Measured properties

By experiment, one obtains for ZnS (standard grade) a Young's modulus of 74.5 GPa. By experiment, one obtains for CuInSe2 (I-42d, chalcopyrite) a Young's modulus of 68.8 GPa. Measurements on Cu (polycrystal, commercial oxygen-free and deoxidized copper, 298 K) yield a Young's modulus of 117 GPa. By experiment, one obtains for MoSi2 (ceramic) a Young's modulus of 370 GPa. Measurements on BN (F-43m, cubic (c-BN)) yield a Young's modulus of 909 GPa. By experiment, one obtains for SiO2 (amorphous, fused silica, Corning 7940) a Young's modulus of 73 GPa. Measurements on Co (hcp) yield a Young's modulus of 206 GPa. Measurements on Pd64Fe16P20 (amorphous, 298 K) yield a Young's modulus of 93 GPa. Measurements on Au (fcc) yield a Young's modulus of 77.9 GPa. By experiment, one obtains for TiB2 (ceramic, commercial pressure-assisted densified) a Young's modulus of 555 GPa. By experiment, one obtains for C (graphite, along c) a Young's modulus of 35.304 GPa. By experiment, one obtains for Si (derived from measured stiffness coefficients, along [110]) a Young's modulus of 168 GPa. Measurements on Ta yield a Young's modulus of 182 GPa. Measurements on Zn (minimum over crystal directions) yield a Young's modulus of 34.5 GPa. By experiment, one obtains for Cu (polycrystal, oxygen-free copper, 298 K) a Young's modulus of 117 GPa. Measurements on Gd (P63/mmc, hcp, 293 K) yield a Young's modulus of 56.2 GPa.